Task: give the experimental result for NH4Pr(SO4)2 (at 589 nm, greatest principal value).
Answer: refractive index 1.623

Task: give the experimental result for Al2O3 (corundum, white sapphire).
Answer: refractive index 1.768

Task: give the experimental result for Na6P2Mo5O23(H2O)14 (at 589 nm, middle principal value).
Answer: refractive index 1.6411

Task: give the experimental result for Mg6Al2(OH)16CO3(H2O)4 (at 589 nm, hydrotalcite, along c).
Answer: refractive index 1.495

Task: give the experimental result for (NH4)Fe3(SO4)2(OH)6 (R3m, at 589 nm, ammoniojarosite, along c).
Answer: refractive index 1.75

Q: What refractive index has been measured for UO3(H2O)2 (at 589 nm, schoepite, least principal value)?
A: 1.69.

Q: What refractive index has been measured for Ba0.65Sr0.35TiO3 (film, at 550 nm, laser-deposited on MgO (001) at 730 C, reduced packing density)?
A: 2.28.

Task: give the experimental result for CdCl2(H2O)2.5 (at 589 nm).
Answer: refractive index 1.6513

Q: What refractive index has been measured for MgAl2O4 (Fd-3m, at 486 nm, spinel)?
A: 1.7261.

Q: What refractive index has been measured for TiO2 (Pbca, at 500 nm, brookite)?
A: 2.6.

Task: give the experimental result for Na4SiO4 (at 589 nm, hexagonal).
Answer: refractive index 1.53

Q: What refractive index has been measured for Fe2(TeO3)3(H2O)2 (P-1, at 589 nm, emmonsite, least principal value)?
A: 1.962.

Q: What refractive index has been measured for CaZn(CO3)2 (R-3, at 589 nm, minrecordite (dolomite type), along c)?
A: 1.55.

Q: What refractive index has been measured for TiO2 (at 633 nm, rutile)?
A: 2.58.

Task: give the experimental result for Fe2Al8.67O6(OH)2(SiO4)4 (C2/m, at 589 nm, staurolite, middle principal value).
Answer: refractive index 1.753

Task: give the experimental result for SiO2 (amorphous, film, deposited by ethyltriethoxysilane pyrolysis at 825 C).
Answer: refractive index 1.43

Task: give the experimental result for Na2.16Ca1.84Al4.38Si7.62O24.46Cl0.54 (at 600 nm, scapolite, natural mineral, in the basal plane).
Answer: refractive index 1.5664

Task: give the experimental result for Ca3Al2SO4(OH)2F8(H2O)2 (C2/c, at 589 nm, creedite, middle principal value).
Answer: refractive index 1.476

Q: What refractive index has been measured for CsAlSi2O6 (at 589 nm, pollucite)?
A: 1.517.

Q: What refractive index has been measured for Na2GeO3 (Cmc21, at 589 nm, orthorhombic)?
A: 1.59.

Task: give the experimental result for Y3Al5O12 (Ia-3d, at 2097.5 nm, garnet, approximate, 2% Ho-doped, at laser wavelength).
Answer: refractive index 1.8

Q: What refractive index has been measured for CsFe(SO4)2(H2O)12 (at 486.1 nm, alum)?
A: 1.4914.

Q: What refractive index has been measured for KBF4 (at 589 nm, avogadrite)?
A: 1.3.

Q: What refractive index has been measured for Rb2Mn(SO4)2(H2O)6 (at 486.1 nm, middle principal value, 298 K)?
A: 1.486.

Task: give the experimental result for LiB3O5 (at 355 nm, middle principal value, 293 K).
Answer: refractive index 1.629

Q: What refractive index has been measured for NaSi3AlO8(H2O)1 (at 589 nm, middle principal value)?
A: 1.49.

Q: What refractive index has been measured for K2Sr(SO4)2 (R-3m, at 589 nm, kalistrontite, in the basal plane)?
A: 1.569.

Task: give the experimental result for CaSiO3 (at 589 nm, pseudowollastonite (α)).
Answer: refractive index 1.615

Task: give the experimental result for KAlSi3O8 (at 589 nm, orthoclase (adularia), least principal value).
Answer: refractive index 1.5192

Q: What refractive index has been measured for GaP (at 1600 nm)?
A: 3.0509.

Task: give the experimental result for FeO(OH) (at 589 nm, goethite, middle principal value).
Answer: refractive index 2.403

Q: What refractive index has been measured for NH4Cr(SO4)2(H2O)12 (at 486.1 nm, alum)?
A: 1.4904.